Experimental results

| composition | refractive index, experimental |
|---|---|
| PbTe (at 2000 nm, 298 K) | 6.1 |
| Ag3AsS3 (R3c, at 1530 nm, proustite, along c, 293 K) | 2.5485 |
| PbMoO4 (at 633 nm, scheelite, in the basal plane) | 2.386 |
| Pb2SO5 (C2/m, at 589 nm, lanarkite, greatest principal value) | 2.036 |